Measured properties

Cu2GeS3 (β, cubic, experimental) was studied experimentally, and its density equals 4.36 g/cm³.

Ti2N was studied experimentally, and its density equals 4.91 g/cm³.

As measured, Pd is found to have a density of 11.96 g/cm³.

KVO3 (orthorhombic, directly measured) was studied experimentally, and its density equals 2.9 g/cm³.

MgCO3(H2O)3 (P21/c, monoclinic) was studied experimentally, and its density equals 1.85 g/cm³.

As measured, NaBr is found to have a density of 3.205 g/cm³.

As measured, KBr0.22I0.78 (Fm-3m, rock salt, X-ray density, 300 K) is found to have a density of 3.054 g/cm³.

As measured, NiS (hexagonal) is found to have a density of 5.5 g/cm³.

Gd2O3 (cubic) was studied experimentally, and its density equals 7.618 g/cm³.

As measured, TbB66 (cubic, theoretical density) is found to have a density of 2.7 g/cm³.

As measured, Al2SiO4F2 (topaz, white variety) is found to have a density of 3.56 g/cm³.

SiC (P63mc, 2H) was studied experimentally, and its density equals 3.214 g/cm³.

S (orthorhombic, specific gravity) was studied experimentally, and its density equals 2.1 g/cm³.

SiO2 (Cc, tridymite) was studied experimentally, and its density equals 2.3 g/cm³.

As measured, MgI2 (298 K) is found to have a density of 4.43 g/cm³.

As measured, Na8Si46 (Pm-3n, powder, type I clathrate, directly measured density) is found to have a density of 2.27 g/cm³.

TiO2 (P42/mnm, rutile, specific gravity, natural mineral) was studied experimentally, and its density equals 4.2 g/cm³.

Ho (P63/mmc, hcp, 298 K) was studied experimentally, and its density equals 8.781 g/cm³.

As measured, Cu5V2O10 (stoiberite) is found to have a density of 5 g/cm³.

As measured, Ni (commercially pure, 293 K) is found to have a density of 8.9 g/cm³.

LiBr (Fm-3m, rock salt, X-ray density, 295 K) was studied experimentally, and its density equals 3.47 g/cm³.

As measured, S (orthorhombic, specific gravity of mineral) is found to have a density of 2.1 g/cm³.

As measured, Mg (specific gravity of solid metal) is found to have a density of 1.74 g/cm³.

(NH4)2PtBr6 (cubic, 298 K) was studied experimentally, and its density equals 4.265 g/cm³.

KCl (face-centered cubic) was studied experimentally, and its density equals 1.99 g/cm³.

Pb4FeSb6S14 (parajamesonite) was studied experimentally, and its density equals 5.482 g/cm³.

K2TaCl6 was studied experimentally, and its density equals 3.017 g/cm³.

BiPO4 (P3121, ximengite) was studied experimentally, and its density equals 5.534 g/cm³.

As measured, Cu0.5LaTe2 (Pbcm, orthorhombic) is found to have a density of 6.84 g/cm³.

Rb2KVF6 (Fm-3m, powder, elpasolite) was studied experimentally, and its density equals 3.59 g/cm³.

As measured, Mg3Si4O10(OH)2 (talc, approximate, natural mineral) is found to have a density of 2.78 g/cm³.

Tl2O3 (cubic, 298 K) was studied experimentally, and its density equals 10.2 g/cm³.